Measured properties

Q: What monoclinic angle β has been measured for (NH4)3Dy(SO3)3(H2O) (β, subcell, superstructure quadruples b)?
A: 117.4 °.

Q: What monoclinic angle β has been measured for Zn3(V0.5P1.5)O8?
A: 106.96 °.

Q: What monoclinic angle β has been measured for Cs0.25MoO3 (copper-coloured monoclinic bronze)?
A: 96.5 °.

Task: give the experimental result for Rb2Pt(CN)4(H2O)1.5.
Answer: monoclinic angle β 112.22 °

Q: What monoclinic angle β has been measured for VO2 (VO2(B))?
A: 106.6 °.

Q: What monoclinic angle β has been measured for Tb3Fe27Cr2 (Nd3(Fe,Ti)29 type)?
A: 96.89 °.

Task: give the experimental result for Na2HPO4(H2O)12 (monoclinic).
Answer: monoclinic angle β 121.4 °

Task: give the experimental result for Fe(PO3)3 (C form).
Answer: monoclinic angle β 98.19 °

Task: give the experimental result for MoNb15O40F (monoclinic).
Answer: monoclinic angle β 114 °

Task: give the experimental result for Nd3(Fe0.93V0.07)29 (polycrystal, monoclinic Nd3(Fe,Ti)29 type).
Answer: monoclinic angle β 96.85 °

Q: What monoclinic angle β has been measured for CsAl(H2AsO4)2(HAsO4) (monoclinic)?
A: 93.11 °.

Q: What monoclinic angle β has been measured for Zr0.95Ce0.05O2 (monoclinic, hydrothermally treated at 1200 C)?
A: 99.12 °.